Laboratory data

In the laboratory, Ag2S2O6(H2O)2 shows a formation enthalpy of -1600 kJ/mol.
In the laboratory, CsBr (298 K) shows a formation enthalpy of -406 kJ/mol.
According to lab measurements, LiAlH4 has a formation enthalpy of -113 kJ/mol.
According to lab measurements, SnSe2 has a formation enthalpy of -121 kJ/mol.
In the laboratory, Rb2CrO4 (orthorhombic, 298 K) shows a formation enthalpy of -1410 kJ/mol.
In the laboratory, PBr5 (298 K) shows a formation enthalpy of -280 kJ/mol.
According to lab measurements, CaCl2 has a formation enthalpy of -793 kJ/mol.
In the laboratory, Ba(IO3)2(H2O) (monoclinic) shows a formation enthalpy of -1300 kJ/mol.
In the laboratory, NiTi2 (cubic, 298 K) shows a formation enthalpy of -81 kJ/mol.
In the laboratory, XeF4 (solid, 298 K) shows a formation enthalpy of -261 kJ/mol.
In the laboratory, NH4IO3 shows a formation enthalpy of -392 kJ/mol.
In the laboratory, MnBr2 (hexagonal, 298 K) shows a formation enthalpy of -385 kJ/mol.
In the laboratory, AgCd3 (298 K) shows a formation enthalpy of -20 kJ/mol.
According to lab measurements, Fe2O3 (298 K) has a formation enthalpy of -830 kJ/mol.
In the laboratory, B2O3 (amorphous, 298 K) shows a formation enthalpy of -1250 kJ/mol.
In the laboratory, (Hg(CN)2)2MgCl2(H2O)6 (298 K) shows a formation enthalpy of -1990 kJ/mol.
According to lab measurements, YbI3 has a formation enthalpy of -544 kJ/mol.
According to lab measurements, SbF3 has a formation enthalpy of -899 kJ/mol.
In the laboratory, Ba3Al2O6 (298 K) shows a formation enthalpy of -3520 kJ/mol.
In the laboratory, Ta2O5 shows a formation enthalpy of -2060 kJ/mol.
According to lab measurements, Tl2CO3 (298 K) has a formation enthalpy of -700 kJ/mol.
In the laboratory, AgCl (298 K) shows a formation enthalpy of -127 kJ/mol.
In the laboratory, Ca3(PO4)2 (298 K) shows a formation enthalpy of -4120 kJ/mol.
In the laboratory, Mg(NO3)2 (298 K) shows a formation enthalpy of -790 kJ/mol.